Experimental results

As measured, TiO2 (P42/mnm, rutile, anhydrous surface) is found to have a mean surface energy of 2.2 J/m².
As measured, Fe (1673 K) is found to have a mean surface energy of 2.1 J/m².
As measured, Au is found to have a mean surface energy of 1.3 J/m².
Cu (in copper vapour, 1323 K) was studied experimentally, and its mean surface energy equals 1.67 J/m².
MgO (in vacuum or inert atmosphere, 298 K) was studied experimentally, and its mean surface energy equals 1 J/m².
As measured, Mg3Si4O10(OH)2 (powder, talc, filler surface in air, sum of dispersion and polar components) is found to have a mean surface energy of 0.1394 J/m².
As measured, Fe (crystal-vapour) is found to have a mean surface energy of 1.95 J/m².
As measured, TiO2 (rutile, surface enthalpy) is found to have a mean surface energy of 2.2 J/m².
As measured, Fe (generally measured at elevated temperature) is found to have a mean surface energy of 2 J/m².
Mo0.798Re0.202 (approximate value, 2573 K) was studied experimentally, and its mean surface energy equals 1.9 J/m².
MgO (1870 K) was studied experimentally, and its mean surface energy equals 1.1 J/m².
W (in equilibrium with own vapor, 2000 K) was studied experimentally, and its mean surface energy equals 2.9 J/m².
As measured, Ag (crystal-vapor, generally at elevated temperature) is found to have a mean surface energy of 1.14 J/m².
As measured, Al2O3 (corundum) is found to have a mean surface energy of 1.55 J/m².
As measured, Mo (in vacuum, 1700 K) is found to have a mean surface energy of 2.2 J/m².
As measured, Fe (δ, high temperature, printed temperature unit doubtful) is found to have a mean surface energy of 2.22 J/m².
As measured, TiO2 (I41/amd, anatase) is found to have a mean surface energy of 0.7 J/m².
Cu (reported as surface stress, near melting point, in He or H2, 1223 K) was studied experimentally, and its mean surface energy equals 1.77 J/m².
Au (in helium, 1303 K) was studied experimentally, and its mean surface energy equals 1.4 J/m².
Au (Fm-3m, fcc, approximate, near the melting temperature) was studied experimentally, and its mean surface energy equals 1.4 J/m².
As measured, Au (solid, extrapolated to melting point, 1336 K) is found to have a mean surface energy of 1.39 J/m².
As measured, Pt is found to have a mean surface energy of 2.672 J/m².
Cu (1323 K) was studied experimentally, and its mean surface energy equals 1.67 J/m².
Co was studied experimentally, and its mean surface energy equals 2.1 J/m².